Measured properties

compound & method & core-level binding energy [eV] \\
\hline
S (2s, for S) & experiment & 230.9 \\
K3Cr(CN)6 (3p, for Cr) & experiment & 44.8 \\
AlF1.9(OH)1.1(H2O)1 (powder, pyrochlore, Al 2p, charge reference C 1s 285 eV, for Al) & experiment & 76 \\
K3Mn(NO)(CN)5(H2O)2 (N 1s, CN group, for N) & experiment & 398.3 \\
Cu (2p3/2, bulk metal, for Cu) & experiment & 933.1 \\
Al (film, 2p, metallic shoulder beside oxide peak, in plasma-sprayed Ag/Al coating on wood, for Al) & experiment & 72.4 \\
NiO (2p3/2, for Ni) & experiment & 853.5 \\
Si (2s1/2, as-received wafer surface, for Si) & experiment & 148 \\
S (2s, relative to Fermi level, for S) & experiment & 230.9 \\
Cu (2p1/2, for Cu) & experiment & 952.6 \\
MgB2 (polycrystal, Mg 2p, sputter-cleaned surface, for Mg) & experiment & 50.1 \\
FeO (film, line not stated; fitted component of passive film on Cr-Mo steel, for Fe) & experiment & 709.4 \\